Values from experiment

formula & method & unit cell \\
\hline
Ti2Ga (NiAs type) & experiment & a = 4.51 Å \\
NbO (cubic) & experiment & a = 4.21 Å \\
Al13Co4 (monoclinic Al13Co4) & experiment & a = 15.185 Å, b = 8.122 Å, c = 12.34 Å \\
MnS (F-43m, β (red), zinc blende) & experiment & a = 5.61 Å \\